Experiments find that Au has a resistivity of 2.2 μΩ cm.
Experiments find that Ni0.799Fe0.170Mo0.031 (79 wt% Ni, 5 wt% Mo supermalloy) has a resistivity of 60 μΩ cm.
Experiments find that Fe (polycrystal, hydrogen-annealed iron, 298 K) has a resistivity of 10 μΩ cm.
Experiments find that Al (polycrystal, commercial conductor wire and busbar, 293 K) has a resistivity of 2.8 μΩ cm.